Values from experiment

[experimental] Pd (for Pd, 1300 to 1800 K): diffusion prefactor D0 = 0.2 cm²/s
[experimental] Ni (below 631 K, for H): diffusion prefactor D0 = 0.0048 cm²/s
[experimental] Fe0.88Zn0.12 (α, chemical diffusion, paramagnetic region, for Zn, 1072 to 1169 K): diffusion prefactor D0 = 2 cm²/s
[experimental] Fe (α, with ferromagnetic Q(1+0.156s^2), for Fe, 766 to 1148 K): diffusion prefactor D0 = 2.8 cm²/s
[experimental] SiO2 (amorphous, for P): diffusion prefactor D0 = 3.9e-09 cm²/s
[experimental] Si (intrinsic, neutral-vacancy component, for Sb): diffusion prefactor D0 = 0.214 cm²/s
[experimental] Pu0.2Zr0.8 (εβ, intrinsic diffusion in a concentration gradient, for Pu, 1023 to 1173 K): diffusion prefactor D0 = 0.6 cm²/s
[experimental] RbAl11O17 (β-Al2O3, for Rb, in the basal plane, 473 to 673 K): diffusion prefactor D0 = 3.4e-05 cm²/s
[experimental] Ag (Fm-3m, fcc, for Sn): diffusion prefactor D0 = 0.25 cm²/s
[experimental] Fe (alpha, for C): diffusion prefactor D0 = 0.02 cm²/s
[experimental] AgCl (Fm-3m, NaCl type, for Cl, 573 to 673 K): diffusion prefactor D0 = 133 cm²/s
[experimental] Fe0.751Ni0.241Nb0.008 (for Fe, 1273 to 1473 K): diffusion prefactor D0 = 4910 cm²/s